composition, source, Debye temperature [K]
"Mn3SbN (P4/mmm, tetragonal antiperovskite, from fit below 10 K, calorimetric)", lab-measured, 326
"Na (bcc, approximate, temperature dependent)", lab-measured, 160
"Ba8Ag4.9Si41.1 (type-I clathrate, diffraction)", lab-measured, 427
"Cu (polycrystal, low-temperature limit (0 K))", lab-measured, 344